Measured properties

| composition | formation enthalpy [kcal/mol], measured |
|---|---|
| H2SiO3 (298 K) | -267.8 |
| FeS2 (pyrite, 298 K) | -42.5 |
| CaSiO3 (α (pseudowollastonite), 298 K) | -377.4 |
| CoO (Fm-3m, rock salt) | -60 |
| V2O2 (298 K) | -195 |
| Hg2K (298 K) | -20 |
| FeTiO3 (ilmenite, 298 K) | -297.9 |
| CaAl2Si2O8 (anorthite, triclinic, 298 K) | -1009.2 |
| Fe2P (298 K) | -38.3 |
| MgCN2 (298 K) | -61 |
| CaSiO3 (298 K) | -376.6 |
| CaAl2O4 (298 K) | -556.18 |
| PbS | -22.9 |
| Na3VO4 (298 K) | -420 |
| Th3Si5 (298 K) | -116.2 |
| BeSO4(H2O)2 (298 K) | -435.7 |